## Tm (enthalpy of atomisation at 298 K, not 0 K, 298 K)
Experimental results
cohesive energy: 232.2 kJ/mol

## As (sublimation enthalpy to monatomic gas at 298 K, 298 K)
Experimental results
cohesive energy: 302.5 kJ/mol

## SrS
Experimental results
cohesive energy: 910 kJ/mol

## Pd (standard atomization enthalpy)
Experimental results
cohesive energy: 390 kJ/mol